| composition | Debye temperature [K], measured |
|---|---|
| Pb (average over temperature range of specific-heat data, calorimetric) | 86 |
| Al (low-temperature limit T to 0, calorimetric) | 428 |
| Al (high-temperature value, from about a third of theta to theta, resistivity) | 395 |
| Si (low temperature limit) | 645 |
| KCl (low-temperature T^3 limit, calorimetric) | 231 |
| LaCl3 (from data below 20 K, calorimetric) | 119 |
| EuSe (Fm-3m, NaCl type, diffraction, 298 K) | 153 |
| Hf (low-temperature value) | 252 |
| Cu (Fm-3m, fcc, from low-temperature heat capacity, calorimetric) | 342 |
| CaWO4 (tetragonal, Hill average of single-crystal elastic constants, elastic, 293 K) | 349.1 |
| V3Ga | 310 |
| Re (Grüneisen-Bloch, from a third of the characteristic temperature up to it, resistivity) | 294 |
| PbTe (Fm-3m, powder, rock-salt, from thermal expansion V(T) fit, diffraction) | 135.2 |
| Si (cubic, measured at about half the Debye temperature) | 652 |
| Ag (fitted to room-temperature data, calorimetric, 298 K) | 215 |
| Cu2S (Aem2, α) | 300 |
| Y (from heat capacity near T = half theta, calorimetric) | 230 |
| NaCl (Fm-3m, rocksalt, Debye-function fit to heat capacity data, calorimetric) | 281 |
| V (mostly from low-temperature calorimetry) | 380 |
| KCl (elastic, 650 K) | 208 |
| Zr0.84Hf0.16Zn2 (Fd-3m, cubic Laves, MgCu2 type, calorimetric) | 323 |
| ZrB12 (Fm-3m, polycrystal, UB12 type, resistivity) | 280 |
| Ag (Bloch-Grüneisen fit, high-temperature value (theta/3 to theta), resistivity) | 200 |
| Ni | 435 |